Measured properties

In the laboratory, Fe0.513Co0.487 (polycrystal) shows a saturation magnetostriction of 70 10⁻⁶.